Experimental results

formula, source, unit cell
Al6Fe (orthorhombic), measured, "a = 7.44 Å, b = 6.464 Å, c = 8.779 Å"
"Yb (Fm-3m, fcc, 298 K)", measured, a = 5.46 Å
Cu2SiS3 (monoclinic), measured, a = 6.332 Å
"Rh2P (Fm-3m, powder, C1)", measured, a = 5.498 Å